Laboratory data

Task: give the experimental result for KCl.
Answer: Schottky defect formation energy 244 kJ/mol